By experiment, one obtains for CuTb3SiS7 (hexagonal) a unit cell of a = 9.89 Å. By experiment, one obtains for Gd3Ga5O12 (cubic) a unit cell of a = 12.38 Å.